As measured, Ca5Ta2Ti0.7Zr0.3O12 (ceramic, at microwave frequency) is found to have a static permittivity of 36.
As measured, SiO2 (amorphous, film, epitaxial deposition process, at 1 MHz) is found to have a static permittivity of 3.54.
TlI (orthorhombic, at 10 kHz, 293 K) was studied experimentally, and its static permittivity equals 21.2.
As measured, Bi3.887Ti2.866W0.146O12 (ceramic, Fe2O3 added, 298 K) is found to have a static permittivity of 154.6.
(Bi1.5Zn0.5)(Zn0.5Nb1.5)O7 (film, cubic pyrochlore, approximate, sol-gel film fired at 750 C) was studied experimentally, and its static permittivity equals 150.
As measured, SrZr0.955Ti0.045O3 (ceramic, at 5 GHz, 293 K) is found to have a static permittivity of 33.4.
Ba8Ta4.64Ti2.2O24 (ceramic, microwave frequency) was studied experimentally, and its static permittivity equals 44.
As measured, (Ba0.99Sr0.01)4.2Sm9.2Ti18O54 (ceramic, at microwave frequency) is found to have a static permittivity of 80.
LiTaO3 (at 11.4 GHz, in the basal plane, 300 K) was studied experimentally, and its static permittivity equals 41.
Ba(Mg0.3183Ta0.67)O3 (ceramic, microwave frequency) was studied experimentally, and its static permittivity equals 25.
As measured, Ba0.777Pb0.090Ca0.133TiO3 (ceramic, tetragonal perovskite, poled, clamped (constant strain), along poling axis) is found to have a static permittivity of 395.
KNbO3 (orthorhombic perovskite (mm2), along a) was studied experimentally, and its static permittivity equals 140.
BeO (ceramic, microwave, approximate, 98% purity) was studied experimentally, and its static permittivity equals 6.3.
Al2O3 (ceramic, 99% pure, at 10 GHz, 773 K) was studied experimentally, and its static permittivity equals 9.86.
Ge (at 10 GHz) was studied experimentally, and its static permittivity equals 16.6.
As measured, Pb(Ti0.48Zr0.52)O3 (ceramic, poled, along poling axis, constant stress) is found to have a static permittivity of 730.
As measured, Pb0.5Ca0.5(Al0.5Nb0.5)O3 (ceramic, at 5.1 GHz) is found to have a static permittivity of 30.
CaSO4 (anhydrite, field along vibration direction of middle refractive index, middle principal value) was studied experimentally, and its static permittivity equals 6.35.
BaTiO3 (ceramic, dry-route powder, sintered at 1350 C, density 5.84 g/cm3, 293 K) was studied experimentally, and its static permittivity equals 2000.
As measured, PbZr0.53Ti0.47O3 (ceramic, poled ceramic, along poling axis, constant stress, 298 K) is found to have a static permittivity of 544.
Al2O3 (ceramic, 99% alumina, at 1 MHz) was studied experimentally, and its static permittivity equals 9.9.
H2O (ice, approximate value, 253 K) was studied experimentally, and its static permittivity equals 98.
KI (cubic) was studied experimentally, and its static permittivity equals 5.1.
ZrSiO4 (I41/amd, zircon) was studied experimentally, and its static permittivity equals 12.5.